composition	bulk modulus (measured) [GPa]
CsBr	17
Ni3Al	170
RbCdF3 (Pm-3m, perovskite (cubic), adiabatic, 298 K)	61
KCl	18
Sr (Fm-3m, fcc, annealed, 298 K)	12
Bi2Sr2CaCu2O8 (Bi2212, actual cation composition Bi2.2Sr1.8CaCu2)	69
Ta (bcc)	200
K (Im-3m, bcc)	3.7
KF (Fm-3m, rock salt, adiabatic, from single-crystal constants, 300 K)	32
Ti3AlC2 (MAX 312)	156
BC2N (polycrystal, cubic, nanocrystalline)	259
Ne (solid, measurement temperature between 1 and 300 K)	1
Pb0.824Tl0.176 (from single-crystal elastic constants, 296 K)	43
KBr	15
ZnSe (cubic, from single-crystal elastic constants at constant E, 298 K)	60
Au	177
Ca5(PO4)3(OH) (hydroxyapatite)	98
TiC (initial value from lattice parameter compression, shock-based marker pressure scale)	247
CaSiO3 (perovskite, third-order Birch-Murnaghan fit)	246
CaMgSi2O6 (diopside, isothermal, Hill average from single-crystal constants, 298 K)	112
YNi2B2C (298 K)	200
SiO2 (α-cristobalite)	15
Mg2SiO4 (wadsleyite (β))	173
BC2N (polycrystal, cubic, nanocrystalline, adiabatic)	259